Reported measurements

Co (hexagonal, 298 K) | measured | elastic constant C44 75.3 GPa
MgO (cubic, 298 K) | measured | elastic constant C44 156.13 GPa
TeO2 (paratellurite, 298 K) | measured | elastic constant C44 26.5 GPa
AgBr | measured | elastic constant C44 7.25 GPa
CdS (hexagonal) | measured | elastic constant C44 15.04 GPa
Na (Im-3m, bcc) | measured | elastic constant C44 4.2 GPa
NaCl (cubic, 298 K) | measured | elastic constant C44 12.8 GPa
ZnTe (F-43m, cubic ZnS structure) | measured | elastic constant C44 31.2 GPa
Ti0.615V0.385 (bcc) | measured | elastic constant C44 40.95 GPa
TiC (298 K) | measured | elastic constant C44 178 GPa
NaClO3 (293 K) | measured | elastic constant C44 11.7 GPa
Ni3Fe (Pm-3m, L1_2, 298 K) | measured | elastic constant C44 124 GPa
KI (Fm-3m, rocksalt) | measured | elastic constant C44 3.69 GPa
Al70.4Pd21.2Mn8.4 (icosahedral quasicrystal) | measured | elastic constant C44 64 GPa
TiB2 | measured | elastic constant C44 260 GPa
KBr (Fm-3m, NaCl structure, adiabatic, 298 K) | measured | elastic constant C44 5.1 GPa
CoO (Fm-3m, NaCl structure) | measured | elastic constant C44 86 GPa
CdSe (298 K) | measured | elastic constant C44 13.15 GPa
Fe (α) | measured | elastic constant C44 116.6 GPa
Hf (P63/mmc, hcp, 298 K) | measured | elastic constant C44 55.7 GPa
Al63.5Cu24.5Fe12 (icosahedral quasicrystal, 298 K) | measured | elastic constant C44 66 GPa
HIO3 (α, constant electric field) | measured | elastic constant C44 16.9 GPa
Zn (hexagonal, 298 K) | measured | elastic constant C44 38 GPa
Fe2SiO4 (550 K) | measured | elastic constant C44 31.4 GPa
Pb (Fm-3m, fcc, 80 K) | measured | elastic constant C44 18.36 GPa
GaAs (F-43m, zinc blende, 300 K) | measured | elastic constant C44 59.5 GPa
Fe (Im-3m, bcc) | measured | elastic constant C44 120 GPa
Si3N4 (amorphous, film, isotropic PECVD film, 497 nm thick, density 2.5 g/cm3) | measured | elastic constant C44 40 GPa
KCl (800 K) | measured | elastic constant C44 5.57 GPa
Pb0.988(Ti0.48Zr0.52)0.976Nb0.024O3 (ceramic, poled ceramic, constant field) | measured | elastic constant C44 21.1 GPa
Y | measured | elastic constant C44 24.3 GPa
Te | measured | elastic constant C44 32.7 GPa